With a forbidden gap of 3.0 eV, Bi2W2O9 is a semiconductor. Consider AgPbBiSe3, which has a forbidden gap of 0.48 eV.